The conduction band of Al2Te3 lies 2.5 eV above its valence band. Tc2Zr is a metallic conductor, and has no bandgap. Take the bandgap of SrTb2S4 to be about 2.88 eV. TbB12 is metallic, so its bandgap is 0 eV.